Laboratory data

GaAs (at 200 nm, 300 K) | measured | extinction coefficient 1.976
Al (at 1000 nm) | measured | extinction coefficient 9.3
ZrO2 (film, at 515 nm) | measured | extinction coefficient 0.00016
ReSi1.75 (at 619.9 nm) | measured | extinction coefficient 1.517
Cu (film, at 26.95 nm) | measured | extinction coefficient 0.146
Ag (at 316 nm, polished) | measured | extinction coefficient 0.427
Pb (at 630 nm, bulk metal) | measured | extinction coefficient 3.43
TiO2 (at 10600 nm, 298 K) | measured | extinction coefficient 0.07